Experiment gives W2B5 (approximate value, 1073 K) a thermal conductivity of 26 W/(m K).

Experiment gives Cr (bcc, 293 K) a thermal conductivity of 90 W/(m K).

Experiments find that TiN0.83 (300 K) has a thermal conductivity of 13 W/(m K).

Experiment gives Pt (face centered cubic) a thermal conductivity of 73 W/(m K).

Experiment gives Mo (1873 K) a thermal conductivity of 92 W/(m K).

Experiment gives Ag0.81In0.14Cd0.05 (15 mass% In, 5 mass% Cd, 873 K) a thermal conductivity of 90 W/(m K).

Experiments find that Mg2SiO4 (Pnma, forsterite, 1273 K) has a thermal conductivity of 2.4 W/(m K).

Experiment gives Si3N4 (ceramic, structural ceramic) a thermal conductivity of 14 W/(m K).

Experiments find that ZrN (Fm-3m, NaCl type, 473 K) has a thermal conductivity of 17 W/(m K).

Experiments find that TlInTe2 (lattice part, approximate, 300 K) has a thermal conductivity of 0.5 W/(m K).

Experiments find that Ti (900 K) has a thermal conductivity of 20 W/(m K).

Experiment gives GaP (3.6e+17 carriers per cm³, S-doped n-type, as-grown, undeformed, along [-110], 4.356 K) a thermal conductivity of 273 W/(m K).

Experiments find that CdSb (polycrystal, p-type, 0.1% Ag doped, 298 K) has a thermal conductivity of 1.3 W/(m K).

Experiment gives Al2O3 (ceramic, 298 K) a thermal conductivity of 31 W/(m K).

Experiment gives HfN (approximate value, 2473 K) a thermal conductivity of 44 W/(m K).

Experiment gives BeO (ceramic, sintered, 0% porosity, 2000 K) a thermal conductivity of 15 W/(m K).

Experiment gives Al2O3 (ceramic, 100% alumina, no glass binder) a thermal conductivity of 31 W/(m K).

Experiment gives CaCO3 (R-3c, calcite, along a, 300 K) a thermal conductivity of 4.5 W/(m K).

Experiments find that ZrB2 (P6/mmm, AlB2 type) has a thermal conductivity of 58 W/(m K).

Experiments find that Ge (cubic, 300 K) has a thermal conductivity of 60 W/(m K).

Experiment gives BeO (P63mc, ceramic, zincite (wurtzite), hot-pressed, density 2.87 g/cm3, 1673 K) a thermal conductivity of 16 W/(m K).

Experiments find that U (600 K) has a thermal conductivity of 34 W/(m K).

Experiment gives Na (293 K) a thermal conductivity of 135 W/(m K).

Experiment gives Si3N4 (ceramic, β) a thermal conductivity of 21 W/(m K).